Task: give the experimental result for GdNiGe2 (Cmcm, CeNiSi2 type, for Gd).
Answer: effective paramagnetic moment 8.6 μB

Q: What effective paramagnetic moment has been measured for Gd3Co11B4 (P6/mmm, for Co)?
A: 3.3 μB.